It takes 1.6 eV to lift an electron across the gap of Pb4SeBr6. Take the gap of TlPbI3 to be 2.3 eV. PbBr2 (E_g = 4.23 eV) is a wide-gap material. PbTe is characterized by a gap of around 0.31 eV.